Reported measurements

formula	formation enthalpy (experimental) [kJ/mol]
CaSe (298 K)	-368.2
NaH (298 K)	-56
Sn(SO4)2 (298 K)	-1648.5
KAlSiO4 (kalsilite, 298 K)	-2111.8
As2S3 (orpiment, 298.15 K)	-91.6
USb (298.15 K)	-138.5
CoSb	-42
K2Cr2O7 (298 K)	-2062
Tb2(SeO3)3(H2O)8 (amorphous, amorphous precipitate, assigned composition, 298.15 K)	-5156
(NH4)3Al5(PO4)8H6(H2O)18 (ammonium taranakite, 298 K)	-18533
SnS	-102
Tl7Bi (298 K)	-23
Hg2Cl2 (298 K)	-265.37
BaCl2 (298 K)	-858.1
MnB2 (298 K)	-94.14
LaH2 (cubic, 298 K)	-201.3